## Ca (2p3/2, relative to Fermi level, for Ca)
Measured results
core-level binding energy: 346.6 eV

## NH4NO3 (solid, N 1s, higher of two peaks (nitrate N), referenced to Pt 4f7/2 = 71.1 eV, for N)
Measured results
core-level binding energy: 406 eV

## Li3NiMnCoO6 (layered, 2p3/2, Mn4+, for Mn)
Measured results
core-level binding energy: 642.2 eV

## Bi (5p1/2, for Bi)
Measured results
core-level binding energy: 116.8 eV

## Yb2Hf2O7 (4f, ionization energy from vacuum level, higher-energy peak, for Yb)
Measured results
core-level binding energy: 18.7 eV

## U (4f5/2, for U)
Measured results
core-level binding energy: 388 eV

## KAlSi3O8 (P-1, microcline, 2p, natural mineral, for K)
Measured results
core-level binding energy: 293.65 eV

## Po (4d5/2, for Po)
Measured results
core-level binding energy: 473 eV

## MoS2 (2H, 3d5/2, commercial bulk sample, approximate, for Mo)
Measured results
core-level binding energy: 230 eV

## Ta2O5 (film, 4f, oxide in Ta/Ta2O5 bilayer, for Ta)
Measured results
core-level binding energy: 26.3 eV

## Cu2ZnSnS4 (powder, 3d3/2, ball-milled powder, for Sn)
Measured results
core-level binding energy: 495 eV

## Cu2O (powder, O 1s, for O, 300 K)
Measured results
core-level binding energy: 530.3 eV

## Tl (4d3/2, for Tl)
Measured results
core-level binding energy: 405.8 eV

## Rh2O3 (3d5/2, C 1s set at 284.9 eV, for Rh)
Measured results
core-level binding energy: 308.4 eV

## Ag (3p3/2, for Ag)
Measured results
core-level binding energy: 573.3 eV

## K (3p, for K)
Measured results
core-level binding energy: 20 eV

## Dy (4d5/2, multiplet-split, for Dy)
Measured results
core-level binding energy: 153.6 eV

## Mn (L1, for Mn)
Measured results
core-level binding energy: 769 eV

## Th(SO4)2(H2O)9 (4f5/2, for Th)
Measured results
core-level binding energy: 347.53 eV

## Au (3d5/2, for Au)
Measured results
core-level binding energy: 2206 eV

## Ta3N5 (film, 4f7/2, porous nanocrystalline film, residual oxygen, for Ta)
Measured results
core-level binding energy: 24.5 eV

## CsBr (3p1/2, for Cs)
Measured results
core-level binding energy: 1065 eV

## Li2B4O7 (2s, corrected for photovoltaic charging, for O)
Measured results
core-level binding energy: 26 eV

## MoO3 (3d5/2, for Mo)
Measured results
core-level binding energy: 232.5 eV